By experiment, one obtains for Fe0.947O (wustite, 298 K) a standard entropy of 13.76 cal/(mol K).